Table 4. Band gap of some solids
Material	Eg (eV)
Ga0.6In0.4As	0.9
PbGa₄S₇	3.08